Reported measurements

| composition | magnetic order, measured |
|---|---|
| NdAgSi (P6/mmm, AlB2 type) | ferromagnetic |
| La0.7Ca0.24Sr0.06MnO3 | ferromagnetic |
| Co2MnAl | ferromagnetic |
| FeCl2 (metamagnet, ferromagnetic layers coupled antiferromagnetically) | antiferromagnetic |
| FePd3 | ferromagnetic |
| ErAs | antiferromagnetic |
| CoBr2(H2O)2 (zero field, ferromagnetic chains along c) | antiferromagnetic |
| La0.1Bi0.9MnO3 (film, 2 nm thick film, 10 K) | ferromagnetic |